Values from experiment

formula, source, Curie temperature [K]
Mn2VAl (Heusler), lab-measured, 760
Tb0.4Gd0.6Al2 (in a field of 19 kOe), lab-measured, 146